Measured properties

Task: give the experimental result for Mn3NiN (Gamma5g structure below 163 K).
Answer: magnetic order antiferromagnetic